Laboratory data

Rh (film, at 220 nm, freshly evaporated) | experimental | reflectance 57.8 %
NaCl (at 560 nm) | experimental | reflectance 4.6 %
FeAs2 (at 540 nm, löllingite, minimum) | experimental | reflectance 53 %
Ag (at 1500 nm) | experimental | reflectance 97.6 %
Ba (at 400 nm, smooth surface, 298 K) | experimental | reflectance 38 %
Bi (at 700 nm, native bismuth, maximum reflectance Rg of polished section) | experimental | reflectance 72.5 %
AgCuS (Cmcm, at 580 nm, stromeyerite, R1, polished section) | experimental | reflectance 27.4 %
W (at 1000 nm, band 0.9-1.1 um, 298 K) | experimental | reflectance 62.3 %
Cu5FeS4 (bornite, visible light) | experimental | reflectance 21.9 %
Rb (at 413 nm) | experimental | reflectance 69 %
CuBiS2 (Pnma, at 580 nm, emplectite, R2, higher polarised reflectance) | experimental | reflectance 38.3 %
Fe3O4 (at 650 nm, magnetite) | experimental | reflectance 21.1 %
Au (film, at 9000 nm, electrolytically deposited, normal incidence) | experimental | reflectance 98 %
Rh (at 550 nm, polished surface) | experimental | reflectance 76 %
Pt (at 540 nm) | experimental | reflectance 63 %
Ag2Se (at 589 nm, naumannite, orthorhombic) | experimental | reflectance 32.4 %
Cu (film, at 400 nm, freshly evaporated opaque film) | experimental | reflectance 47.5 %
Au (film, at 2000 nm) | experimental | reflectance 98.9 %
PbSe (at 546 nm, clausthalite, natural mineral, may contain some S) | experimental | reflectance 49.5 %
AgFe2S3 (Pmmn, at 700 nm, argentopyrite, R2, higher reflectance of anisotropic section) | experimental | reflectance 37.8 %
Ge (Fd-3m, at 619.9 nm, diamond) | experimental | reflectance 49.5 %
Pb10Ag3Sb11S28 (Pnma, at 640 nm, owyheeite, R1, lower of two polarisations) | experimental | reflectance 36.3 %
Ta (at 1000 nm) | experimental | reflectance 78 %
Pd (visible light) | experimental | reflectance 57 %
V2TiO5 (at 650 nm, berdesinskiite, higher value of bireflectance pair) | experimental | reflectance 21.6 %
Mo (at 1060 nm) | experimental | reflectance 68 %
Ni (at 546 nm, synthetic material) | experimental | reflectance 63.2 %
Sb2S3 (at 600 nm, stibnite, maximum) | experimental | reflectance 44 %
ZnCO3 (at 11000 nm, smithsonite) | experimental | reflectance 4 %
Ag8SbTe2S3 (at 580 nm, benleonardite, R2, polished section, As-bearing natural sample) | experimental | reflectance 30.7 %
Cu3SbSe4 (I-42m, at 640 nm, permingeatite, R2, polished section of natural mineral) | experimental | reflectance 26.5 %
SiC ((0001) face, at 700 nm, in air, basal plate) | experimental | reflectance 19.8 %